compound & method & melting point [°C] \\
\hline
AuGa (Pnma, MnP type, congruent) & experiment & 461.3 \\
Na2Mo4O13 & experiment & 530 \\
LiI (rock-salt) & experiment & 469 \\
Cu2FeSn3S8 (high-temperature form, congruent) & experiment & 850 \\
Bi12GeO20 (sillenite) & experiment & 930 \\
CsMnBr3 (P63/mmc, CsNiCl3 type) & experiment & 565 \\
MgO (periclase) & experiment & 2827 \\
CsCl & experiment & 630 \\
NaCl (rock salt) & experiment & 804 \\
Na2B4O7(H2O)10 & experiment & 68.1 \\
HfI4 (cubic) & experiment & 449 \\
Pt & experiment & 1764 \\
BaSiO3 & experiment & 1605 \\
TiAl2Fe (T2, congruent) & experiment & 1240 \\
Be22W & experiment & 1520 \\
HCN & experiment & -14 \\
Cs3ThF7 & experiment & 980 \\
YAlO3 (orthorhombic perovskite) & experiment & 1925 \\
CoSb3 (Im-3, skutterudite, incongruent, peritectic decomposition to CoSb2 and liquid) & experiment & 873 \\
HBO2 (Pnma, orthorhombic, HBO2-III) & experiment & 176 \\
Cu (Fm-3m, fcc, in vacuum) & experiment & 1083 \\
EuMg (incongruent (peritectic decomposition)) & experiment & 463 \\
Fe0.95O & experiment & 1377 \\
Nd & experiment & 1020 \\